- MgF2 (P42/mnm, sellaite): density (experimental) 3.152 g/cm³
- Ni (Fm-3m, fcc (A1), 291 K): density (experimental) 8.907 g/cm³